Laboratory data

Measurements on Zr2Be17 (1533 K) yield a Young's modulus of 172 GPa.
Measurements on Ni (whisker, along fibre axis) yield a Young's modulus of 213.78 GPa.